Reported measurements

By experiment, one obtains for YCo4B (P6/mmm, CeCo4B type, 298 K) a unit cell of a = 5.02 Å.
Measurements on PdB2O4 (I-42d, CuB2O4 type) yield a unit cell of a = 11.675 Å, c = 5.703 Å.
Measurements on DyMnB4 (YCrB4 type, 298 K) yield a unit cell of c = 3.439 Å.
By experiment, one obtains for CdBr2 (hexagonal) a unit cell of a = 3.95 Å, c = 18.67 Å.